Reported measurements

Mg (for Ce, 823 to 871 K) | measured | activation energy of diffusion 176 kJ/mol
KCl (for K, 673 to 973 K) | measured | activation energy of diffusion 82 kJ/mol
Cu0.67Be0.33 (β, intrinsic diffusion, about 33 at% Be, for Cu) | measured | activation energy of diffusion 105 kJ/mol
Ag0.9982Sn0.0018 (polycrystal, for Ag, 973 to 1123 K) | measured | activation energy of diffusion 175 kJ/mol